Values from experiment

Q: What unit cell has been measured for Ti (P63/mmc, hcp)?
A: a = 2.95 Å, c = 4.71 Å.

Q: What unit cell has been measured for CaAl12O19 (P63/mmc, magnetoplumbite, along a)?
A: a = 5.547 Å.

Q: What unit cell has been measured for Tl2Mn2(SO4)3 (P213, powder, langbeinite)?
A: a = 10.224 Å.

Q: What unit cell has been measured for Sm0.4Yb0.6S (film)?
A: a = 5.74 Å.

Q: What unit cell has been measured for In2Mo6Se6 (P63/m)?
A: a = 8.851 Å.

Task: give the experimental result for CuCe3SiS7 (hexagonal).
Answer: unit cell a = 10.236 Å

Task: give the experimental result for ZnPb10(SO4)6(SiO4)2(OH)2 (raygrantite, triclinic).
Answer: unit cell a = 9.318 Å, b = 11.197 Å, c = 10.832 Å

Q: What unit cell has been measured for Cs2PdBr6?
A: a = 10.62 Å.

Q: What unit cell has been measured for Th2S5 (tetragonal)?
A: a = 7.64 Å, c = 10.2 Å.

Q: What unit cell has been measured for Mg12YNd (β' orthorhombic, precipitate in Mg alloy)?
A: a = 6.4 Å, b = 22.4 Å, c = 5.2 Å.

Q: What unit cell has been measured for In (I4/mmm, A6, face-centred tetragonal, F4/mmm cell)?
A: a = 4.588 Å, c = 4.938 Å.

Task: give the experimental result for In6Bi4Se9Te6.
Answer: unit cell a = 4.19 Å, c = 29.85 Å